Values from experiment

In the laboratory, Ta (self-diffusion, for Ta) shows a diffusion prefactor D0 of 0.12 cm²/s.
In the laboratory, SiO2 (amorphous, film, P powder source, sealed tube, oxide remained amorphous, for P, 1043 to 1368 K) shows a diffusion prefactor D0 of 2e-10 cm²/s.
According to lab measurements, Ag (dilute impurity diffusion, for Au) has a diffusion prefactor D0 of 0.26 cm²/s.
According to lab measurements, Ag (self-diffusion, volume diffusion, for Ag) has a diffusion prefactor D0 of 0.9 cm²/s.
According to lab measurements, Be (P63/mmc, hcp, for Be, along c) has a diffusion prefactor D0 of 0.6 cm²/s.
According to lab measurements, Si (interstitial Fe, for Fe) has a diffusion prefactor D0 of 0.00095 cm²/s.
According to lab measurements, InSb (for In, 748 to 790 K) has a diffusion prefactor D0 of 1.8e+13 cm²/s.
According to lab measurements, Pt (Fm-3m, fcc, for O) has a diffusion prefactor D0 of 9.3 cm²/s.
In the laboratory, Fe (polycrystal, α, paramagnetic, for Fe) shows a diffusion prefactor D0 of 4.4 cm²/s.
In the laboratory, Al (for Cu) shows a diffusion prefactor D0 of 2 cm²/s.
In the laboratory, Zr0.947Ta0.053 (for Zr, 1173 to 1473 K) shows a diffusion prefactor D0 of 0.00015 cm²/s.
According to lab measurements, Zn (for Ag, in the basal plane, 544 to 686 K) has a diffusion prefactor D0 of 0.45 cm²/s.
According to lab measurements, GaAs (for Sn) has a diffusion prefactor D0 of 0.035 cm²/s.
In the laboratory, Ti (β, low-temperature term of two-exponential fit, for V, 1200 to 1820 K) shows a diffusion prefactor D0 of 0.001 cm²/s.
According to lab measurements, Fe (Fm-3m, γ, fcc, for C) has a diffusion prefactor D0 of 0.07 cm²/s.
According to lab measurements, FeAl (Pm-3m, B2, for Ni) has a diffusion prefactor D0 of 58 cm²/s.
In the laboratory, W (chemical diffusion, 0-0.13 at% Fe, for Fe, 2200 to 2800 K) shows a diffusion prefactor D0 of 12 cm²/s.
According to lab measurements, Si (intrinsic diffusion conditions, for As) has a diffusion prefactor D0 of 0.32 cm²/s.
In the laboratory, UO2 (for Xe, 1338 to 1573 K) shows a diffusion prefactor D0 of 2880 cm²/s.
In the laboratory, W (polycrystal, for C, 1523 to 1723 K) shows a diffusion prefactor D0 of 0.3 cm²/s.
According to lab measurements, Zn (for Zn, in the basal plane, 513 to 673 K) has a diffusion prefactor D0 of 0.58 cm²/s.
According to lab measurements, Au (for In, 973 to 1273 K) has a diffusion prefactor D0 of 0.07 cm²/s.
According to lab measurements, Si (interstitial solute, for Zn) has a diffusion prefactor D0 of 0.1 cm²/s.
In the laboratory, Sb (for Sb, along c, 773 to 903 K) shows a diffusion prefactor D0 of 56 cm²/s.